| compound | longitudinal speed of sound [m/s], experimental |
|---|---|
| Ti (293 K) | 6000 |
| NH4H2PO4 (Z-cut, along c, 293 K) | 4300 |